Values from experiment

Ti0.31Co0.69 (TiCo2(h), hexagonal) by measurement -> unit cell c = 15.43 Å
Li14Cr2N8O by measurement -> unit cell a = 5.8 Å, c = 8.26 Å
CaNd2(UO2)(CO3)4(OH)2(H2O)6 (shabaite-(Nd)) by measurement -> unit cell a = 9.21 Å, b = 32.09 Å, c = 8.34 Å
La0.36Ca0.64MnO3 (polycrystal) by measurement -> unit cell a = 5.39 Å, b = 5.39 Å, c = 7.59 Å
Cs2MnBrCl3 (I4/mmm, powder, K2NiF4 type) by measurement -> unit cell a = 5.11 Å, c = 17.25 Å
Rh3In5As2 (Im-3m, powder, Ir3Ge7 type) by measurement -> unit cell a = 9.17 Å
Ca3Hg (Fe3C type) by measurement -> unit cell a = 8.16 Å, b = 10.15 Å, c = 6.82 Å
Na4SnSe4 (tetragonal) by measurement -> unit cell c = 7.27 Å
TaB2 (hexagonal) by measurement -> unit cell a = 3.08 Å
MgZn2 (P63/mmc, hexagonal Laves (MgZn2 type), coherent rod precipitates in Mg alloy) by measurement -> unit cell a = 5.2 Å, c = 8.5 Å
K4CdCl6 (hexagonal) by measurement -> unit cell c = 14.93 Å
Co1.240Mn1.760O3.931 (tetragonally distorted spinel, face-centred spinel-type cell, oxygen-deficient, about 1.2 mol% Pb) by measurement -> unit cell a = 8.06 Å, c = 9.25 Å
LaZr2Mn4Ni5 (R-3m, powder, PuNi3 type, mechanically alloyed, in multiphase sample, nominal composition) by measurement -> unit cell a = 4.82 Å, c = 27.27 Å
YbGaCoO4 (R-3m, (1,1)-type) by measurement -> unit cell c = 25.08 Å
Ag2Te (hessite (Ag2Te III, monoclinic), 298 K) by measurement -> unit cell a = 8.09 Å, b = 4.48 Å, c = 8.96 Å
NiFe2O4 (inverse spinel) by measurement -> unit cell a = 8.34 Å
Cs3Tm2Cl9 (R-3c, powder, Cs3Tl2Cl9 type) by measurement -> unit cell a = 12.99 Å, c = 18.28 Å
Ag3SbS3 (R3c, pyrargyrite) by measurement -> unit cell a = 11.02 Å, c = 8.73 Å
Mn23C6 (Fm-3m, Cr23C6 type) by measurement -> unit cell a = 10.61 Å
NbH2 (Fm-3m, fluorite type) by measurement -> unit cell a = 4.56 Å
PbF2 (Fm-3m, fluorite or antifluorite type) by measurement -> unit cell a = 5.95 Å
SrLaGaO4 by measurement -> unit cell a = 3.84 Å
Mn4Al11 (triclinic) by measurement -> unit cell a = 5.09 Å, b = 8.88 Å, c = 5.05 Å
Ba(UO2)2(PO4)2(H2O)6 (meta-uranocircite, monoclinic with c as unique axis) by measurement -> unit cell a = 9.79 Å, b = 9.88 Å, c = 16.87 Å